formula & method & Curie-Weiss temperature [K] \\
\hline
Y3Co11B4 & experiment & 351 \\
Fe0.02Au0.98 (approximate, spin-glass alloy) & experiment & -1 \\
PrScO3 & experiment & -8 \\
Ce2S3 (γ) & experiment & -64 \\